Task: give the experimental result for Ba5NbTa3O15 (ceramic, at microwave frequencies).
Answer: static permittivity 32

Task: give the experimental result for Ba0.98Sr0.02Sm2Ti4O12 (ceramic, at microwave frequencies).
Answer: static permittivity 73

Q: What static permittivity has been measured for Pb3MgNb2O9 (ceramic, perovskite, 298 K)?
A: 12600.

Task: give the experimental result for KH2PO4 (along a).
Answer: static permittivity 44

Task: give the experimental result for FeSi2 (Cmce, β).
Answer: static permittivity 30

Task: give the experimental result for Be3Al2Si6O18 (beryl, along c).
Answer: static permittivity 5.5

Task: give the experimental result for CaCO3 (aragonite, at about 100 MHz, along c).
Answer: static permittivity 6.7

Q: What static permittivity has been measured for Al2O3 (ceramic, at 1 MHz, Lucalox dense alumina)?
A: 9.9.

Task: give the experimental result for BaTiO3 (ceramic, dry-process powder, sintered at 1350 C, 293 K).
Answer: static permittivity 2000

Task: give the experimental result for BeO (substrate, typical value).
Answer: static permittivity 6.6

Task: give the experimental result for Ba0.94Sr0.06Zr0.18Ti0.82O3 (film, at 200 Hz, 3 um thick).
Answer: static permittivity 1120

Task: give the experimental result for CoK2(SO4)2(H2O)6 (monoclinic, static (infinite wavelength), along b).
Answer: static permittivity 11

Q: What static permittivity has been measured for Al2O3 (sapphire, at 3.4 GHz, along c, 298 K)?
A: 12.

Task: give the experimental result for Ta2O5.
Answer: static permittivity 22

Q: What static permittivity has been measured for MgSiO3 (enstatite, natural mineral)?
A: 8.2.

Task: give the experimental result for Al2O3 (R-3c, sapphire, microwave, along c).
Answer: static permittivity 12

Task: give the experimental result for Sr6Nb4TiO18 (ceramic, microwave frequency).
Answer: static permittivity 46

Q: What static permittivity has been measured for SiO2 (amorphous, fused quartz, at 2.45 GHz, 298 K)?
A: 3.8.

Q: What static permittivity has been measured for InSb (F-43m, zincblende)?
A: 18.

Q: What static permittivity has been measured for Co0.5Ni0.5O (at 100 MHz, strong dispersion below, 300 K)?
A: 16.

Task: give the experimental result for Pb0.988(Ti0.48Zr0.52)0.976Nb0.024O3 (ceramic, poled, along poling axis, constant stress (free)).
Answer: static permittivity 1700

Q: What static permittivity has been measured for NH4H2PO4 (ADP, 45 degree Z cut, along c)?
A: 14.

Task: give the experimental result for K2Mn2(SO4)3 (langbeinite structure, 298 K).
Answer: static permittivity 8.7

Q: What static permittivity has been measured for BaTi4O9 (ceramic, at 1 MHz, 358 K)?
A: 34.

Task: give the experimental result for Bi2WO6 (russellite, 298 K).
Answer: static permittivity 60

Q: What static permittivity has been measured for SiO2 (quartz, typical rounded value, at MHz to GHz)?
A: 5.

Task: give the experimental result for Be3Al2Si6O18 (beryl, radio frequencies, natural mineral, along c).
Answer: static permittivity 6.2

Task: give the experimental result for TiO2 (α, 298 K).
Answer: static permittivity 121

Q: What static permittivity has been measured for NaCl (at about 100 MHz)?
A: 5.6.

Task: give the experimental result for RbI (Fm-3m, NaCl structure, 75 K).
Answer: static permittivity 4.6

Q: What static permittivity has been measured for MnO2 (pyrolusite)?
A: 13.

Q: What static permittivity has been measured for Ba3MgTa2O9 (Pm-3m, disordered cubic perovskite, at 10 GHz)?
A: 26.